Q: What electron mobility has been measured for In (Hall mobility, conductivity times Hall coefficient, Hall)?
A: 2.9 cm²/(V s).

Task: give the experimental result for GaAs (lattice (intrinsic) mobility).
Answer: electron mobility 8600 cm²/(V s)

Task: give the experimental result for Si (Fd-3m, diamond, pure, 300 K).
Answer: electron mobility 1350 cm²/(V s)

Q: What electron mobility has been measured for Si (amorphous, 298 K)?
A: 1 cm²/(V s).

Task: give the experimental result for InP (film, 1.7e+15 carriers per cm³, undoped, 3 um GSMBE layer, Hall, 77 K).
Answer: electron mobility 38500 cm²/(V s)

Q: What electron mobility has been measured for CdGe0.32Sn0.68P2 (1e+17 carriers per cm³, 300 K)?
A: 1500 cm²/(V s).

Q: What electron mobility has been measured for InAs0.8P0.2 (n-type, Hall constant -180 cm3/As)?
A: 10000 cm²/(V s).

Task: give the experimental result for InAs0.9P0.1 (film, n-type, 5e15 to 1e16 per cm3, single-crystal epitaxial film 50-150 um thick, 77 K).
Answer: electron mobility 50000 cm²/(V s)

Q: What electron mobility has been measured for SiO2 (amorphous, fused quartz, average over fields of 12 to 211 kV/cm, drift, 298 K)?
A: 21 cm²/(V s).

Q: What electron mobility has been measured for GaN (8.9e+19 carriers per cm³, n-type, O-doped, grown by oxide vapour phase epitaxy)?
A: 90 cm²/(V s).

Q: What electron mobility has been measured for BaO (298 K)?
A: 5 cm²/(V s).

Q: What electron mobility has been measured for CdS (film, 1e+18 carriers per cm³, In-doped, epitaxial MBE film, Hall)?
A: 65 cm²/(V s).

Task: give the experimental result for GaAs0.85Sb0.15 (film, epitaxial film on GaAs, 100 K).
Answer: electron mobility 1700 cm²/(V s)

Task: give the experimental result for AgCl (Fm-3m, 200 K).
Answer: electron mobility 70 cm²/(V s)

Task: give the experimental result for CdTe (purest material available, drift, 300 K).
Answer: electron mobility 1050 cm²/(V s)

Q: What electron mobility has been measured for Ga2O3 (film, 1.8e+17 carriers per cm³, β, n-type, Si-doped homoepitaxial layer, 298 K)?
A: 111 cm²/(V s).

Task: give the experimental result for Ga2O3 (C2/m, 7.7e+16 carriers per cm³, β, undoped, n-type, (001) substrate, floating-zone grown, Hall).
Answer: electron mobility 172 cm²/(V s)

Task: give the experimental result for InP (film, 6e+15 carriers per cm³, n-type epitaxial layer, not intentionally doped, Hall, 77 K).
Answer: electron mobility 20000 cm²/(V s)

Task: give the experimental result for ZnO (film, doped with 2 at.% Al, 200 nm polycrystalline thermal ALD film, 298 K).
Answer: electron mobility 9.3 cm²/(V s)

Q: What electron mobility has been measured for Sn (semiconducting form, 300 K)?
A: 1400 cm²/(V s).

Task: give the experimental result for InSb (3e+14 carriers per cm³, n-type, ohmic (low field), 77 K).
Answer: electron mobility 560000 cm²/(V s)

Q: What electron mobility has been measured for PbTe (Fm-3m, rock salt, intrinsic, 300 K)?
A: 1730 cm²/(V s).

Task: give the experimental result for GaAs (film, 3.4e+14 carriers per cm³, n-type epitaxial layer, carrier density at 300 K, Hall, 77 K).
Answer: electron mobility 83000 cm²/(V s)

Q: What electron mobility has been measured for SiC (4H)?
A: 1150 cm²/(V s).

Task: give the experimental result for Ga2O3 (film, Si-doped, grown by halide vapour phase epitaxy, 77 K).
Answer: electron mobility 5000 cm²/(V s)

Task: give the experimental result for CdTe (zincblende, 300 K).
Answer: electron mobility 900 cm²/(V s)

Task: give the experimental result for Cd0.6Hg0.4Te (5e+14 carriers per cm³, n-type, undoped, THM-grown, 300 K).
Answer: electron mobility 2000 cm²/(V s)

Q: What electron mobility has been measured for C (Fd-3m, diamond, intrinsic)?
A: 2800 cm²/(V s).

Task: give the experimental result for ZnO (film, 8.2e+20 carriers per cm³, Ga-doped, 2-4 wt.% Ga2O3 in source pellet, deposited at 100 C, Hall).
Answer: electron mobility 15 cm²/(V s)

Q: What electron mobility has been measured for InP (1e+16 carriers per cm³, n-type, Si-doped, compensated, 297 K)?
A: 2700 cm²/(V s).

Task: give the experimental result for TiO2 (film, 1e+19 carriers per cm³, anatase, n-type, e-beam evaporated, annealed above 400 °C).
Answer: electron mobility 3 cm²/(V s)

Q: What electron mobility has been measured for InP (film, 3.2e+14 carriers per cm³, undoped MOVPE epilayer, 300 K)?
A: 5000 cm²/(V s).